TcO3F was studied experimentally, and its heat of fusion equals 22 kJ/mol.
As measured, TeO2 is found to have a heat of fusion of 29 kJ/mol.
As measured, Fe3O4 is found to have a heat of fusion of 138 kJ/mol.
As measured, Na is found to have a heat of fusion of 2.6 kJ/mol.
As measured, Fe is found to have a heat of fusion of 14 kJ/mol.
As measured, U (Im-3m, γ, bcc) is found to have a heat of fusion of 9.1 kJ/mol.
As measured, Bi is found to have a heat of fusion of 11 kJ/mol.
As measured, PF3 (I) is found to have a heat of fusion of 0.94 kJ/mol.
As measured, V2O5 is found to have a heat of fusion of 65 kJ/mol.
CaF2 was studied experimentally, and its heat of fusion equals 30 kJ/mol.
As measured, Al2O3 (α) is found to have a heat of fusion of 111 kJ/mol.
Mn2SiO4 (tephroite) was studied experimentally, and its heat of fusion equals 89 kJ/mol.